SnO (black SnO, for Sn) by measurement -> quadrupole splitting 1.45 mm/s